PbNb2O6 (ceramic, poled) by measurement -> piezoelectric coefficient d33 75 pC/N
PbMg0.1333Nb0.2667Zr0.25Ti0.35O3 (ceramic, textured, F001 92%, quenched, along [001]) by measurement -> piezoelectric coefficient d33 750 pC/N
NaLiSO4 by measurement -> piezoelectric coefficient d33 0.3 pC/N
CaBi4Ti3.95Nb0.05O15 (with 0.2 wt% MnO2 added) by measurement -> piezoelectric coefficient d33 23 pC/N
PbZr0.65Ti0.35O3 (ceramic, poled, doped with 1 mol% Nb2O5) by measurement -> piezoelectric coefficient d33 200 pC/N
C3N4 (graphitic, approximate, 2D nanosheets, out-of-plane, along c) by measurement -> piezoelectric coefficient d33 1.4 pC/N
Ba0.99Ca0.01Ti0.98Zr0.02O3 (ceramic) by measurement -> piezoelectric coefficient d33 375 pC/N
(K0.5Na0.5NbO3)0.995(BaTiO3)0.005 (ceramic) by measurement -> piezoelectric coefficient d33 85 pC/N
Ba0.85Ca0.15Zr0.1Ti0.9O3 (ceramic) by measurement -> piezoelectric coefficient d33 650 pC/N
Na0.485K0.485La0.01Nb0.95Ta0.05O3 (ceramic) by measurement -> piezoelectric coefficient d33 119 pC/N
Bi0.47Na0.4324Ag0.0376Ba0.06TiO3 (ceramic, poled ceramic, 298 K) by measurement -> piezoelectric coefficient d33 160 pC/N
(Bi0.5Na0.5TiO3)0.9(Bi0.5K0.5TiO3)0.05(BaTiO3)0.05 by measurement -> piezoelectric coefficient d33 148 pC/N
Bi2.5Nd0.5Ti1.5W0.5O9 (ceramic, orthorhombic Aurivillius m=2, poled at 35 kV/cm) by measurement -> piezoelectric coefficient d33 5 pC/N
K0.5Na0.5NbO3 (orthorhombic) by measurement -> piezoelectric coefficient d33 160 pC/N
Pb(Mg0.2167Nb0.4333Ti0.35)O3 (morphotropic phase boundary composition, 298 K) by measurement -> piezoelectric coefficient d33 1000 pC/N
PbZn0.3067Nb0.6133Ti0.08O3 (perovskite, poled along pseudocubic [001], along [001]) by measurement -> piezoelectric coefficient d33 2500 pC/N